Measurements on Na2B4O7(H2O)10 (borax) yield a monoclinic angle β of 107 °. Measurements on PbVS3 (monoclinic, nominal formula of misfit layer compound) yield a monoclinic angle β of 99 °.